Measured properties

MoS2 (β (hP6)) by measurement -> unit cell a = 3.16 Å, c = 12.294 Å
CuTb3SnSe7 (hexagonal) by measurement -> unit cell a = 10.189 Å, c = 6.364 Å
K2Sc2Ge2O7(OH)2 by measurement -> unit cell a = 7.06 Å, b = 11.35 Å, c = 10.67 Å
Ni(IO3)2(H2O)2 (β) by measurement -> unit cell a = 9.18 Å, b = 12.2 Å, c = 6.6 Å
Er (P63/mmc, hcp, 301 K) by measurement -> unit cell a = 3.562 Å, c = 5.602 Å
AgCd (cubic) by measurement -> unit cell a = 3.34 Å
Ca2Pr3F(SiO4)3 (P63/m, apatite) by measurement -> unit cell a = 9.566 Å, c = 7.028 Å
SrSO4 (celestine) by measurement -> unit cell a = 8.38 Å, b = 5.37 Å, c = 6.85 Å
SrGa2Ge2O8 (paracelsian type) by measurement -> unit cell a = 9.206 Å, b = 9.66 Å, c = 8.583 Å
Rb3V2Cl9 (P63/mmc) by measurement -> unit cell a = 7 Å, c = 17.64 Å
Fe3P (I-4, tetragonal) by measurement -> unit cell a = 9.1 Å, c = 4.45 Å
CeC2 (I4/mmm, C11) by measurement -> unit cell a = 3.89 Å, c = 6.49 Å
SrBi2Ta2O9 by measurement -> unit cell c = 25 Å
Mo3Ga (Pm-3n, A15) by measurement -> unit cell a = 4.944 Å
Tl4Bi2S5 (orthorhombic, synthetic, Pnam setting) by measurement -> unit cell a = 16.76 Å, b = 17.4 Å, c = 4.09 Å
Sm(OH)2Cl (1s monoclinic) by measurement -> unit cell b = 3.802 Å
TlGdTe2 (R-3m, α-NaFeO2 type) by measurement -> unit cell a = 4.49 Å, c = 24.23 Å
LiF (equal to 2d of 200 planes) by measurement -> unit cell a = 4.028 Å
Y (hcp, 298 K) by measurement -> unit cell a = 3.67 Å
Mg0.5ZnFe(TeO3)3(H2O)4.5 (P63/m, zemannite) by measurement -> unit cell a = 9.41 Å, c = 7.64 Å
Fe0.95O (Fm-3m, polycrystal, wüstite, composition inferred from cell parameter) by measurement -> unit cell a = 4.308 Å
Li2ZrO3 (tetragonal) by measurement -> unit cell a = 9 Å, c = 3.43 Å
Cu2ZnSnS4 (tetragonal) by measurement -> unit cell a = 5.435 Å
Co3(PO4)2 (monoclinic) by measurement -> unit cell a = 7.557 Å, b = 8.365 Å, c = 5.067 Å